formula, source, isomer shift [mm/s]
"Fe3O4 (powder, spinel, relative to alpha-Fe at room temperature, octahedral B site, magnetic component, for Fe, 298 K)", lab-measured, 0.65
"Fe2O3 (R-3c, hematite (α), relative to iron metal, for Fe, 297 K)", lab-measured, 0.37
"KFe3FeSi3O10(OH)2 (ferriannite, relative to Fe foil, Fe2+ at M2 site, for Fe, 298 K)", lab-measured, 1.1
"EuGe2 (relative to Sm2O3, 151Eu 21.6 keV, for Eu, 4.2 K)", lab-measured, -12